composition & method & band gap [eV] \\
\hline
Li3Sb (hexagonal, n-type photocathode) & experiment & 1.0 \\
MnTe (F-43m, film, zincblende, 10 K) & experiment & 3.18 \\
CuInTe2 (I-42d, 1.1e+17 carriers per cm³, chalcopyrite, n-type, annealed in In, optical absorption, 300 K) & experiment & 0.97 \\
SnSe2 & experiment & 0.92 \\
K2Cd3Te4 & experiment & 2.26 \\
K2Sn3S7 & experiment & 2.38 \\
PbI2 (P-3m1, hexagonal) & experiment & 2.57 \\
ZnO (film, direct, critical point energy E0 (A), epitaxial film, transmission and reflection) & experiment & 3.4 \\
C (Fd-3m, diamond, indirect, cryogenic temperature) & experiment & 5.5 \\
Ag2S & experiment & 1.1 \\
C (Fd-3m, diamond, indirect, 13C isotope-enriched diamond) & experiment & 5.5 \\
GaP (p-type) & experiment & 2.25 \\
Cs2O (n-type layer, approximate) & experiment & 2.0 \\
Rb2MnGe3Se8 (orthorhombic) & experiment & 1.72 \\
GaSb (F-43m, zincblende, direct) & experiment & 0.8 \\
PbS (galena) & experiment & 0.4 \\